Reported measurements

Co4La3Sn13 (cP40) was studied experimentally, and its superconducting temperature equals 2.8 K. Tl2Ba2CaCu2O8 (Tl-2212, as-grown) was studied experimentally, and its superconducting temperature equals 104 K. LaPtBN (synthesized at high pressure) was studied experimentally, and its superconducting temperature equals 6.7 K. Tc (P63/mmc, hcp) was studied experimentally, and its superconducting temperature equals 7.92 K. As measured, Ti0.495V0.5Ta0.005 (polycrystal, β, as-cast) is found to have a superconducting temperature of 7.8 K. As measured, TlSrLaCuO5 (P4/mmm, polycrystal, 1021 type, approximate onset, oxygen content 5+delta) is found to have a superconducting temperature of 40 K. As measured, TmMo6S8 (Chevrel phase) is found to have a superconducting temperature of 2 K. NbMo6S8 (Chevrel phase) was studied experimentally, and its superconducting temperature equals 3.5 K.